compound, source, longitudinal speed of sound [km/s]
"Fe3Al2(SiO4)3 (Ia-3d, almandine garnet)", experimental, 8.51
"CsI (at about 1 GHz, along [111])", experimental, 2.132
"AlPO4 (α-quartz type, Hill average from single-crystal constants, 298 K)", experimental, 5.29
"RbBr (Fm-3m, polycrystal, NaCl structure, derived from elastic constants and density, VRH average)", experimental, 2.587
BaTiO3 (sample density 5.6 g/cm3), experimental, 5.5
"Mg1.8Fe0.2SiO4 (olivine, isotropic average, from elastic constants, 1000 K)", experimental, 7.97
"UO2 (Fm-3m, polycrystal, fluorite)", experimental, 5.48
"CaSO4(H2O)2 (polycrystal, gypsum, pore-free evaporite rock, mean value)", experimental, 5.8